Reported measurements

Experiments find that ZnS (film, over 510-550 nm, improved film (1956), loss depends on deposition) has an extinction coefficient of 0.002.
Experiment gives Pt (at 1550 nm, 298 K) an extinction coefficient of 7.
Experiments find that CuO (at 632.8 nm) has an extinction coefficient of 0.43.
Experiments find that Zn (at 441 nm) has an extinction coefficient of 3.2.
Experiment gives As2Se3 (amorphous, at 618 nm) an extinction coefficient of 0.099.
Experiments find that Au (film, at 200 nm, thin film deposited in vacuum) has an extinction coefficient of 1.2.
Experiments find that Cu (at 400 nm) has an extinction coefficient of 2.
Experiments find that Ir (at 633 nm) has an extinction coefficient of 4.6.
Experiments find that As28Se72 (amorphous, film, at 632.8 nm, after halogen lamp exposure) has an extinction coefficient of 0.037.
Experiment gives MgO (film, at 240 nm) an extinction coefficient of 0.002.
Experiment gives Au (at 600 nm, bulk sample, 298 K) an extinction coefficient of 3.2.
Experiment gives Co (film, at 633 nm, hexagonal) an extinction coefficient of 4.
Experiment gives KCl (at 59.9 nm) an extinction coefficient of 0.45.
Experiments find that TaSi2 (P6222, at 193.7 nm, C40, along c) has an extinction coefficient of 1.8.
Experiments find that Cu (at 650 nm, bulk) has an extinction coefficient of 3.9.
Experiments find that TiN (at 3.15 nm, near absorption edge, low-absorption side) has an extinction coefficient of 0.00049.